{"formula": "SiO2 (at 589 nm, tridymite, single value listed)", "source": "experimental", "refractive index": 1.47}
{"formula": "As2Se3 (amorphous, at 4000 nm)", "source": "experimental", "refractive index": 2.796}
{"formula": "AlPO4(H2O)2 (at 589 nm, metavariscite, small grains, least principal value)", "source": "experimental", "refractive index": 1.551}
{"formula": "ZnS (F-43m, sphalerite, far infrared, below TO phonon (static), 298 K)", "source": "experimental", "refractive index": 2.8}
{"formula": "Ca3Mg(SiO4)2 (at 589 nm, greatest principal value)", "source": "experimental", "refractive index": 1.728}
{"formula": "Al2O3 (R-3c, at 633 nm, α, along c)", "source": "experimental", "refractive index": 1.76}
{"formula": "Hf (at 590 nm, along c)", "source": "experimental", "refractive index": 3.64}
{"formula": "SrCe(CO3)2(OH)(H2O) (Pnma, at 589 nm, ancylite, middle principal value)", "source": "experimental", "refractive index": 1.7}
{"formula": "Ca9B26O34(OH)24Cl4(H2O)13 (P21, at 589 nm, ruitenbergite, middle principal value)", "source": "experimental", "refractive index": 1.545}
{"formula": "CaMgSi2O6 (at 589 nm, diopside, single value listed)", "source": "experimental", "refractive index": 1.65}
{"formula": "Ti (at 633 nm)", "source": "experimental", "refractive index": 2.16}
{"formula": "NH4NO3 (Pmmn, at 668 nm, orthorhombic, stable -18 to 32 C, greatest principal value)", "source": "experimental", "refractive index": 1.6296}
{"formula": "CaHPO4(H2O)2 (at 589 nm, brushite, least principal value)", "source": "experimental", "refractive index": 1.54}
{"formula": "Al (film, at 1100 nm)", "source": "experimental", "refractive index": 1.01}
{"formula": "BaTiO3 (at 589.3 nm, constant from 20 to 105 C, 298 K)", "source": "experimental", "refractive index": 2.368}
{"formula": "Fe3Mg4Si8O22(OH)2 (at 589 nm, least principal value)", "source": "experimental", "refractive index": 1.641}